RhZr2 is a metal, with no energy gap.

HfRh is a metallic conductor, and has no energy gap.